According to lab measurements, Al2Si2O5(OH)4 (kaolin) has a linear thermal expansion coefficient of 8 10⁻⁶/K.
According to lab measurements, Er (P63/mmc, hcp, average over directions) has a linear thermal expansion coefficient of 12.3 10⁻⁶/K.
According to lab measurements, C (Fd-3m, diamond, 1000 K) has a linear thermal expansion coefficient of 4.4 10⁻⁶/K.
In the laboratory, KCl (Fm-3m, rock-salt) shows a linear thermal expansion coefficient of 38 10⁻⁶/K.
According to lab measurements, Be (10 K) has a linear thermal expansion coefficient of 0.0023 10⁻⁶/K.
According to lab measurements, TeO2 (paratellurite, along c, 298 K) has a linear thermal expansion coefficient of 5.6 10⁻⁶/K.
In the laboratory, Si3N4 (P63, polycrystal, β, 273 to 1273 K) shows a linear thermal expansion coefficient of 3.39 10⁻⁶/K.
According to lab measurements, Lu2W3O12 (along c, 473 to 1073 K) has a linear thermal expansion coefficient of -5.74 10⁻⁶/K.
In the laboratory, Pb5(PO4)3F (β, monoclinic apatite, along a, 1123 to 1173 K) shows a linear thermal expansion coefficient of 79.8 10⁻⁶/K.
In the laboratory, Ni75Al21V4 (1273 to 1473 K) shows a linear thermal expansion coefficient of 18.3 10⁻⁶/K.
In the laboratory, Hg (solid, provisional values, 200 K) shows a linear thermal expansion coefficient of 49 10⁻⁶/K.
According to lab measurements, RbNaCaTh(Si8O20) (tetragonal, along c, 1173 K) has a linear thermal expansion coefficient of 9.8 10⁻⁶/K.